Values from experiment

## BaSe(S2O3)2(H2O)2 (orthorhombic)
Measured results
unit cell: a = 4.98 Å, b = 10.36 Å

## Sb2Te3 (R-3m)
Measured results
unit cell: a = 4.26 Å, c = 30.42 Å

## V3Co0.7Rh0.3 (Pm-3n, Cr3Si type)
Measured results
unit cell: a = 4.71 Å

## UO2 (face-centered cubic)
Measured results
unit cell: a = 5.47 Å

## IrSn (P63/mmc, B8_1)
Measured results
unit cell: a = 3.98 Å

## P3Sn4 (R-3m, Bi3Se4 type)
Measured results
unit cell: a = 3.97 Å

## Cu2NiSnS4 (zincblende-like, pseudocubic, 300 K)
Measured results
unit cell: a = 5.42 Å

## Na0.8Rh4Sb11Sn (Im-3, filled skutterudite)
Measured results
unit cell: a = 9.26 Å